Measured properties

[experimental] Fe72.5Ga27.5 (Fm-3m, DO3, minor A2 phase present): unit cell = a = 5.838 Å